Measured properties

| compound | magnetic order, experimental |
|---|---|
| MnAlCu2 (approximate composition) | ferromagnetic |
| NpAs2 (P4/nmm, below 18 K; antiferromagnetic from 18 to 54 K) | ferromagnetic |
| Ce3PdIn11 (P4/mmm) | antiferromagnetic |
| KCoF3 (perovskite, G type) | antiferromagnetic |
| CePt2In7 (I4/mmm, coexisting commensurate and incommensurate order, 1.6 K) | antiferromagnetic |
| HoB2C2 (P4/mbm, coexists with antiferroquadrupolar order) | antiferromagnetic |
| CuFeO2 (delafossite, zero field, collinear) | antiferromagnetic |
| ErFe4Al8 | antiferromagnetic |
| NaNpO2SO4(H2O) | ferromagnetic |
| Sr2IrO4 (undoped, insulating) | antiferromagnetic |
| CeSi1.7 (I41/amd, α-ThSi2 type) | ferromagnetic |
| LaFeAsO (undoped, low temperature) | antiferromagnetic |
| Fe3S4 (NiAs-type) | ferrimagnetic |
| U0.5Y0.5Sb (Type I, triple-k) | antiferromagnetic |
| Fe2SiO4 (fayalite, canted below 23 K) | antiferromagnetic |
| CaMnO3 (orthorhombic) | antiferromagnetic |
| Ba3FeU2O9 (ordered perovskite) | ferrimagnetic |
| Eu3Fe5O12 (Ia-3d, garnet) | ferrimagnetic |
| CoF2 (rutile) | antiferromagnetic |
| YCo12B6 (polycrystal, SrNi12B6 type) | ferromagnetic |
| Na5Cr3F14 (α) | ferrimagnetic |
| MnI2 (CdI2 type, helical spin arrangement) | antiferromagnetic |
| MnAu2 (tetragonal, helical (spiral) structure, moments in basal plane) | antiferromagnetic |
| U2N2Se (P-3m1) | antiferromagnetic |